As measured, Al2O3 (ceramic, sintered ceramic of density 3.8 g/cm3) is found to have a Vickers hardness of 1600 kgf/mm².
As measured, Cr3C2 (50 kgf load) is found to have a Vickers hardness of 1400 kgf/mm².
NbC (film, fcc) was studied experimentally, and its Vickers hardness equals 2400 kgf/mm².
As measured, Al2O3 (ceramic, 99.5% dense, 0.1 kg load) is found to have a Vickers hardness of 1750 kgf/mm².
Al0.1CoCrFeNi (polycrystal, annealed, untreated surface) was studied experimentally, and its Vickers hardness equals 212 kgf/mm².
Co (99.98% Co, zone refined, 573 K) was studied experimentally, and its Vickers hardness equals 145 kgf/mm².
As measured, SiO2 (amorphous, fused silica, approximate value) is found to have a Vickers hardness of 800 kgf/mm².
As measured, Nb (Im-3m, bcc) is found to have a Vickers hardness of 40 kgf/mm².
Mg0.8Fe0.2TiO3 (ilmenite, natural solid solution, 25.7 wt% MgO) was studied experimentally, and its Vickers hardness equals 930 kgf/mm².
As measured, TiN (film, 50 g load, arc-evaporated coating on cemented carbide, 298 K) is found to have a Vickers hardness of 2220 kgf/mm².
SiC (ceramic, commercial sintered SiC (SSiC), HV 10) was studied experimentally, and its Vickers hardness equals 2500 kgf/mm².
Al2O3 (R-3c, sapphire) was studied experimentally, and its Vickers hardness equals 2300 kgf/mm².
As measured, Ag3Sb (dyscrasite) is found to have a Vickers hardness of 167 kgf/mm².
As measured, Ba8Au5.1Si40.9 (Pm-3n, clathrate-I) is found to have a Vickers hardness of 700 kgf/mm².
FeAsS (arsenopyrite, natural mineral, mean value, may contain Co) was studied experimentally, and its Vickers hardness equals 1010 kgf/mm².
TiN0.86 (film, reactively sputtered, 50 gf load, 298 K) was studied experimentally, and its Vickers hardness equals 3260 kgf/mm².
TiC (film, PVD coating) was studied experimentally, and its Vickers hardness equals 2200 kgf/mm².
As measured, W ((111) face, 400 g load, grown on a Pintsch wire) is found to have a Vickers hardness of 380 kgf/mm².
Ag2Te (hessite, 30 g load, mean of natural mineral grains) was studied experimentally, and its Vickers hardness equals 17.4 kgf/mm².
As measured, Ti (polycrystal, selective laser melted part, 0.2 kgf load, average) is found to have a Vickers hardness of 281 kgf/mm².
As measured, W ((100) face, 300 g load, grown on a Pintsch wire) is found to have a Vickers hardness of 352 kgf/mm².
Ni (annealed, 99.6% purity) was studied experimentally, and its Vickers hardness equals 100 kgf/mm².
As measured, Cr2O3 (film, wear-resistant coating) is found to have a Vickers hardness of 2400 kgf/mm².
HfO2 was studied experimentally, and its Vickers hardness equals 789 kgf/mm².
Cr (polycrystal, arc-cast, hot worked, recrystallized above 900 C, 99.95% pure) was studied experimentally, and its Vickers hardness equals 130 kgf/mm².
Au (electroformed, improved deposition conditions) was studied experimentally, and its Vickers hardness equals 247 kgf/mm².
As measured, NbB2 (HV 0.05 (50 gf load)) is found to have a Vickers hardness of 2600 kgf/mm².
Mg80Y10Cu10 (amorphous, melt-spun metallic glass) was studied experimentally, and its Vickers hardness equals 218 kgf/mm².
As measured, Ni0.793W0.207 (film, nanocrystalline, as electrodeposited, 298 K) is found to have a Vickers hardness of 635 kgf/mm².
As measured, HfC (face-centred cubic, microhardness) is found to have a Vickers hardness of 2700 kgf/mm².
As measured, Pt0.959Ir0.041 (film, electrodeposited, 10 g load, cracked above 1 um) is found to have a Vickers hardness of 212 kgf/mm².
As measured, SiC (ceramic) is found to have a Vickers hardness of 2460 kgf/mm².